compound & method & static permittivity \\
\hline
GaP (cubic) & experiment & 11.1 \\
CdTe (F-43m, sphalerite, free (constant stress), 77 K) & experiment & 9.65 \\
Pb5Ge3O11 (constant stress (unclamped), along c) & experiment & 40 \\
Ba3.9La9.4Ti18O54 (ceramic, at microwave frequency, conventionally sintered) & experiment & 96 \\
SiO2 (amorphous, film, wet-oxygen thermal oxide, at 1 MHz) & experiment & 3.82 \\
Ba3Zn0.2Co0.8Nb2O9 (ceramic, microwave frequency) & experiment & 34 \\
Pb0.8Sn0.2Te (film, 1.4e+16 carriers per cm³, n-type, at 9 GHz, epitaxial layer, 77 K) & experiment & 1850 \\
SiO2 (amorphous, film, approximate, depends on oxidation or deposition process, 300 K) & experiment & 3.85 \\